[measured] YCo3 (amorphous, film, nominal composition, sputtered, 4.2 K): saturation moment per atom = 0.9 μB
[measured] Nd3Co11B4 (P6/mmm): saturation moment per atom = 0.744 μB
[measured] Ni2MnSn (Heusler): saturation moment per atom = 1.02 μB
[measured] Pr0.5Ca0.5Mn0.9Cr0.1O3 (perovskite, from M(T) curve, 4.2 K): saturation moment per atom = 0.55 μB